Experimental results

Mo (Im-3m, bcc, adiabatic, 300 K) | experimental | elastic constant C12 172 GPa
Ta (bcc) | experimental | elastic constant C12 158 GPa
Ag (298 K) | experimental | elastic constant C12 92 GPa
Mo (Im-3m, bcc, 298 K) | experimental | elastic constant C12 157.8 GPa
SiO2 (α quartz, constant electric field) | experimental | elastic constant C12 7 GPa
Fe (Im-3m, α, isothermal, 293 K) | experimental | elastic constant C12 140.6 GPa
Cu (298 K) | experimental | elastic constant C12 122.1 GPa
Ca0.591Na0.409Mg0.591Al0.409Si2O6 (omphacite, hydrous, about 710 ppm water) | experimental | elastic constant C12 85 GPa
Co (P63/mmc, hcp, 298 K) | experimental | elastic constant C12 165.1 GPa
GaAs (300 K) | experimental | elastic constant C12 53.4 GPa
Ag3AsS3 (R3c, proustite, 298 K) | experimental | elastic constant C12 31.7 GPa
Na2S (Fm-3m, antifluorite) | experimental | elastic constant C12 33.4 GPa